compound, source, unit cell
Hg3Se2Cl2 (cubic), measured, a = 9.06 Å
"PrRh1.2Sn4.2 (phase I, primitive cubic)", measured, a = 9.693 Å
Co3BPO7 (monoclinic), measured, "a = 9.774 Å, b = 12.688 Å, c = 4.906 Å"
AsS (realgar), measured, "a = 9.325 Å, b = 13.571 Å, c = 6.587 Å"